Measured properties

[experimental] Fe2O3 (R-3c, hematite, 298 K): heat capacity = 105 J/(mol K)
[experimental] Pt (298 K): heat capacity = 27 J/(mol K)
[experimental] Nb (298 K): heat capacity = 24 J/(mol K)
[experimental] Cu: heat capacity = 24 J/(mol K)
[experimental] PbMoO4 (298.15 K): heat capacity = 120 J/(mol K)
[experimental] U (listed as c_v, 293 K): heat capacity = 27 J/(mol K)
[experimental] W (Im-3m, bcc, 293 K): heat capacity = 25 J/(mol K)